Reported measurements

composition, source, thermal conductivity [W/(m K)]
"Al2O3 (sapphire, 300 K)", experimental, 29.2
CaF2, experimental, 8.4